Experimental results

compound	thermal conductivity (experimental) [W/(m K)]
Au (Fm-3m, fcc, 273 K)	318
As2S3 (amorphous, 375 K)	0.27
Bi (273 to 373 K)	8.4
Hf (1000 K)	21
Ge (from smoothed fit to data, 298 K)	61
ReSi1.75 (lattice part, approximate, 300 K)	5.5
MgO (ceramic, approximate typical value)	37
La0.1Co4Sb12 (2.3e+20 carriers per cm³, filled skutterudite, nominal filling, 4.9% void occupancy found)	4
Zn (173 K)	122
MgAl2O4 (spinel, 373 K)	10
Al2O3 (ceramic, sintered corundum, 293 K)	20
BeO (673 K)	96
Gd (301 K)	8.8
Ti (1600 K)	29
Ta (superconducting state; typical value, depends on purity and specimen size, 1 K)	10
Fe2VAl (298 K)	27
SiC (473 K)	217
SiC (ceramic, hot-pressed, 293 K)	100
LaFe3CoSb12 (300 K)	1.6
Al (film, 30 nm thick polycrystalline film, size-effect reduced, along in-plane, 300 K)	95
BeO (ceramic, 99% pure)	260
MoSi2 (423 K)	54
Ta0.74V0.1Ti0.16FeSb (half-Heusler, total, p-type, approximate, 975 K)	2.9
Ag9TlTe5 (rhombohedral, 298 K)	0.2